Values from experiment

## TeBr4 (288 K)
Measured results
density: 4.314 g/cm³

## Pt (approximate, rounded value)
Measured results
density: 21.4 g/cm³

## AgPbSbS3 (freieslebenite)
Measured results
density: 6.3 g/cm³

## NH4B5O6(OH)4 (larderellite)
Measured results
density: 1.9 g/cm³

## Zn2Fe(CN)6 (powder, 298 K)
Measured results
density: 1.85 g/cm³

## LiAlSiO4 (eucryptite, specific gravity)
Measured results
density: 2.67 g/cm³

## Zn2TiO4 (Fd-3m, spinel)
Measured results
density: 5.33 g/cm³

## SiC (powder, 36 um particles, about 98.5 wt% SiC)
Measured results
density: 3.2 g/cm³

## UN (theoretical (X-ray) density)
Measured results
density: 14.32 g/cm³

## B2O3 (amorphous)
Measured results
density: 1.843 g/cm³

## Cu6Ge2Se6 (experimental density)
Measured results
density: 5.88 g/cm³

## Ca3P2 (tetragonal, 288 K)
Measured results
density: 2.51 g/cm³